- SrTiO3 (perovskite, cubic or pseudocubic cell, 298 K): unit cell (measured) a = 3.91 Å
- Mg3Ti4(PO4)6: unit cell (measured) a = 6.93 Å, b = 7.96 Å, c = 9.43 Å
- Na2Te (Fm-3m, CaF2 type): unit cell (measured) a = 7.32 Å
- Ti5Sb3Cu (P63/mcm, Hf5Sn3Cu type): unit cell (measured) a = 8.02 Å, c = 5.51 Å
- TaP2 (NbAs2 type): unit cell (measured) a = 8.86 Å, b = 3.27 Å, c = 7.49 Å
- TiS (P63/mmc, NiAs type, 298 K): unit cell (measured) a = 3.3 Å, c = 6.38 Å
- LaH2 (Fm-3m, fluorite, 298 K): unit cell (measured) a = 5.67 Å
- Ni(IO3)2 (P6322, β): unit cell (measured) a = 10.78 Å
- PtMnGa (F-43m, C1_b half-Heusler, 298 K): unit cell (measured) a = 6.15 Å
- MgWO4: unit cell (measured) a = 4.69 Å, b = 5.68 Å, c = 4.93 Å
- VOHPO4(H2O)0.5 (powder, orthorhombic): unit cell (measured) a = 7.43 Å, b = 9.62 Å, c = 5.7 Å
- MgGa2O4 (Fd-3m, polycrystal, spinel, quenched): unit cell (measured) a = 8.28 Å
- CaAl2Si4O12(H2O)3.5 (leonhardite, partially dehydrated natural laumontite): unit cell (measured) a = 14.77 Å, b = 13.06 Å, c = 7.59 Å
- Ca0.98Ti0.86Al0.08Fe0.05SiO5 (titanite, natural, annealed at 1000 C, 298 K): unit cell (measured) a = 7.05 Å, b = 8.7 Å, c = 6.55 Å
- CoSeO3(H2O)2 (powder, cobaltomenite, P21/n setting): unit cell (measured) a = 6.53 Å, b = 8.83 Å, c = 7.65 Å
- Ca5(PO4)3(OH) (hydroxyapatite, synthetic): unit cell (measured) a = 9.41 Å, c = 6.87 Å